Yttrium sesquioxide is characterized by a band gap of about 5.6 eV.

What is the band gap of Ir2Y3? It has none, as it is a metal.